Measured properties

composition & method & density [g/cm³] \\
\hline
CoFe (wairauite, calculated from X-ray cell) & experiment & 8.23 \\